Measurements on BeO (298.15 K) yield a heat capacity of 25.4 J/(mol K).

Measurements on Al2S3 (298 K) yield a heat capacity of 105.06 J/(mol K).

By experiment, one obtains for MnS (298.15 K) a heat capacity of 49.94 J/(mol K).

By experiment, one obtains for Ni (commercially pure nickel, grade Ni200) a heat capacity of 26.8 J/(mol K).

Measurements on InN (P63mc, wurtzite, 300 K) yield a heat capacity of 41.74 J/(mol K).

Measurements on Si (Fd-3m, diamond cubic, 300 K) yield a heat capacity of 19.9 J/(mol K).

Measurements on CdS (298 K) yield a heat capacity of 48.7 J/(mol K).

By experiment, one obtains for MgSiO3 (enstatite, 298 K) a heat capacity of 81.38 J/(mol K).

Measurements on SnO2 (tetragonal, 298 K) yield a heat capacity of 52.6 J/(mol K).

By experiment, one obtains for Cu0.706Zn0.294 (293 K) a heat capacity of 24.4 J/(mol K).

By experiment, one obtains for La a heat capacity of 27.8 J/(mol K).

Measurements on Pt (normal conditions) yield a heat capacity of 26.1 J/(mol K).